compound	bond length (measured) [Å]
Cs2RhCl6 (Fm-3m, powder, (NH4)2PtCl6 type, for Rh-Cl)	2.3
Fe3Al2B2 (P2/m, shorter of two B-B distances, for B-B)	1.8
OsAl2 (I4/mmm, MoSi2 type, for Os-Al)	2.6
CaCl2 (for Ca-Cl)	2.7
Nb6F15 (average M-M distance within the M6 cluster, for Nb-Nb)	2.8
K3Tc2Cl8(H2O)2 (P3121, for Tc-Tc)	2.1
Ni5SnB2O10 (Pnma, B(2) site, one of three distances, for B-O)	1.3
Ce3B2N4 (Immm, powder, for B-N)	1.5
CuCl2(H2O)2 (for Cu-O, 298 K)	1.9
BaCeO3 (for Ce-O)	2.2
CeC2 (I4/mmm, CaC2 type, for C-C, 5 K)	1.3
Na0.4V1.6Mo0.4O5 (shortest V-O, V(1)-O(4), for V-O)	1.6